Measurements on C (graphite, 298 K) yield a density of 2.265 g/cm³. By experiment, one obtains for Fe3O4 (Fd-3m, spinel) a density of 5.14 g/cm³. By experiment, one obtains for PrBa2SbO6 (Fm-3m) a density of 6.676 g/cm³. Measurements on BaPtCl4(H2O)3 yield a density of 2.87 g/cm³. Measurements on Ti2(PO4)2O(H2O) (P21) yield a density of 3.1 g/cm³. Measurements on Si2N2O (orthorhombic, theoretical density) yield a density of 2.81 g/cm³. Measurements on Cu(H2O)4(UO2HGeO4)2(H2O)2 (C2/m) yield a density of 4.18 g/cm³. Measurements on Al (200 K) yield a density of 2.7158 g/cm³. Measurements on Te2I (Pnma, observed density) yield a density of 5.86 g/cm³. Measurements on Pb5(VO4)3Cl (vanadinite, specific gravity, 295 K) yield a density of 6.78 g/cm³. Measurements on W2B5 (hexagonal) yield a density of 13.03 g/cm³. By experiment, one obtains for Mg3(H2O)6(B2(OH)6(PO4)2) (lüneburgite, triclinic, calculated from X-ray cell) a density of 2.204 g/cm³. By experiment, one obtains for TiO2 (I41/amd, anatase, pigment, from specific gravity) a density of 3.9 g/cm³. By experiment, one obtains for Ni (commercially pure, annealed, 298 K) a density of 8.88 g/cm³. By experiment, one obtains for RbAuClBr3 a density of 4.7 g/cm³. Measurements on Mn2Ce(AsO4)(OH)4 (Pban, retzian-(Ce), calculated from X-ray cell) yield a density of 4.57 g/cm³. By experiment, one obtains for Mg1.8Fe0.2SiO4 (Pnma, olivine) a density of 3.33 g/cm³. By experiment, one obtains for Mg2B12O20(H2O)15 (macallisterite) a density of 1.867 g/cm³. By experiment, one obtains for Ag4MnSb2S6 (samsonite) a density of 5.51 g/cm³. Measurements on Lu2O3 (given as specific gravity) yield a density of 9.42 g/cm³. By experiment, one obtains for Pt0.899Ir0.101 a density of 21.5 g/cm³. Measurements on Na4Ti2Si8O22(H2O)5 (penkvilksite) yield a density of 2.58 g/cm³. Measurements on ZnS (cubic, 293 K) yield a density of 4.083 g/cm³. By experiment, one obtains for ZnAl2O4 (Fd-3m, spinel) a density of 4.61 g/cm³.